[measured] Fe (polycrystal, vacuum-melted electrolytic iron, mean grain count 170, 83 K): thermal conductivity = 183 W/(m K)
[measured] Al2O3 (ceramic, 1273 K): thermal conductivity = 5.1 W/(m K)
[measured] LiH (polycrystal, pressed sample, 95% pure, in hydrogen, 323 K): thermal conductivity = 6.9 W/(m K)
[measured] Al2O3 (298 K): thermal conductivity = 32 W/(m K)
[measured] Al2O3 (ceramic, 99.9% pure, 298 K): thermal conductivity = 39 W/(m K)
[measured] Si (Fd-3m, diamond): thermal conductivity = 138 W/(m K)
[measured] SiO2 (amorphous, film, thermal oxide, density 2140 kg/m3, 298 K): thermal conductivity = 1.3 W/(m K)
[measured] CaCO3 (R-3c, calcite, along c, 423 K): thermal conductivity = 2.7 W/(m K)
[measured] ZnS (273 K): thermal conductivity = 26 W/(m K)
[measured] Ta (1200 K): thermal conductivity = 61 W/(m K)
[measured] ZnSnAs2 (298 K): thermal conductivity = 5.8 W/(m K)
[measured] Al2O3 (polycrystal, 400 K): thermal conductivity = 26 W/(m K)